Reported measurements

## GaAs (F-43m, zincblende, from lattice constant, for Ga-As, 291 K)
Measured results
bond length: 2.449 Å

## PbTe (Fm-3m, NaCl type, for Pb-Te)
Measured results
bond length: 3.23 Å

## CePt4Ge12 (filled skutterudite, for Ge-Ge)
Measured results
bond length: 2.56 Å

## LiMnP (P4/nmm, LiMnP type, for Mn-P)
Measured results
bond length: 2.5 Å

## (NbSe4)3I (P4/mnc, (NbSe4)3I type, tetragonal, Se2 pair, Se(1)-Se(2), for Se-Se)
Measured results
bond length: 2.34 Å

## NaAlSi3O8 (low albite, mean of tetrahedron, site T20, for Si-O)
Measured results
bond length: 1.614 Å

## Y2O3 (Y on C2 site, 2 of 6 bonds, for Y-O)
Measured results
bond length: 2.261 Å

## Ba2FeMoO6 (I4/mmm, tetragonal double perovskite, apical O1, two bonds, for Mo-O, 290 K)
Measured results
bond length: 1.94 Å

## Li2Ge7O15 (Pbcn, shortest at octahedral Ge(1), for Ge-O)
Measured results
bond length: 1.871 Å

## TaFeTe4 (C2/m, α, for Fe-Te, 295 K)
Measured results
bond length: 2.618 Å

## MnO2 (γ, ramsdellite, shortest of several Mn-O distances, for Mn-O)
Measured results
bond length: 1.85 Å

## Ca2P4O12(H2O)4 (P21/c, mean distance, seven-coordinated Ca, for Ca-O)
Measured results
bond length: 2.4 Å

## As4S4 (mP32, molecular solid, for As-As)
Measured results
bond length: 2.57 Å

## Pa (bct, for Pa-Pa)
Measured results
bond length: 3.212 Å

## Cs (Im-3m, bcc, for Cs-Cs, 100 K)
Measured results
bond length: 5.24 Å

## MnF3 (middle of three Jahn-Teller distorted distances, for Mn-F)
Measured results
bond length: 1.91 Å

## YbF3 (Pnma, YF3 type, average over 9 neighbours, for Yb-F)
Measured results
bond length: 2.3 Å

## Si (Fd-3m, diamond, for Si-Si)
Measured results
bond length: 2.346 Å

## HgTe (for Hg-Te)
Measured results
bond length: 2.798 Å

## Cu(NH4)2(SO4)2(H2O)6 (shortest 2 of 6 bonds, rhombic distortion, for Cu-O)
Measured results
bond length: 1.96 Å

## Li2Si (mC12, for Si-Si)
Measured results
bond length: 2.37 Å

## Li5Sn2 (R-3m, shortest, for Li-Li)
Measured results
bond length: 2.83 Å

## MoUC2 (Pnma, MoUC2 type (oP16), shortest Mo-C distance, for Mo-C)
Measured results
bond length: 2.11 Å

## Ga4Li5 (P-3m1, trigonal, for Ga-Ga)
Measured results
bond length: 2.68 Å